formula, source, band gap [eV]
PbBi2Se4, lab-measured, 0.3